Values from experiment

InN0.011Sb0.989 (film, 3.9e+17 carriers per cm³, 298 K) | measured | electron mass 0.044 m_e
Si (bulk value, in units of m0, transverse) | measured | electron mass 0.19 m_e
GaAs (mean value) | measured | electron mass 0.068 m_e
SrTiO3 (1.4e+20 carriers per cm³, density-of-states, all ellipsoids, n-type, 0.3 to 4 K) | measured | electron mass 5 m_e
InSb (n-type, approximate value, 4 K) | measured | electron mass 0.014 m_e
Ge (density-of-states, per ellipsoid, from mt and ml) | measured | electron mass 0.22 m_e
CdS (averaged effective mass) | measured | electron mass 0.21 m_e
Mg2Sn (Fm-3m, density-of-states) | measured | electron mass 1.17 m_e
ZnS (P63mc, wurtzite, density-of-states, 300 K) | measured | electron mass 0.28 m_e
AlSb (transverse, 298 K) | measured | electron mass 0.26 m_e
Si (X valley, transverse) | measured | electron mass 0.191 m_e
Ge (conductivity (motion) effective mass) | measured | electron mass 0.12 m_e
InAs (band-edge, 110 K) | measured | electron mass 0.024 m_e
ZnO (P63mc, zincite) | measured | electron mass 0.28 m_e
In2O3 (at conduction band minimum, from fit of mass against electron concentration) | measured | electron mass 0.18 m_e
GaSb (averaged) | measured | electron mass 0.042 m_e
InSb | measured | electron mass 0.0139 m_e
Si (density-of-states, single valley) | measured | electron mass 0.32 m_e
Si (longitudinal, 4.2 K) | measured | electron mass 0.9 m_e
AlAs (film, X-point minimum, n-type, transverse) | measured | electron mass 0.25 m_e
HgTe0.3Se0.7 (F-43m, polycrystal, 1e+18 carriers per cm³, zincblende, 373 K) | measured | electron mass 0.034 m_e
SiC (4H, along M-Gamma) | measured | electron mass 0.58 m_e
GaAs (5e+17 carriers per cm³, n-type, heavily doped, at Fermi level) | measured | electron mass 0.079 m_e
ZnSb (density-of-states) | measured | electron mass 0.15 m_e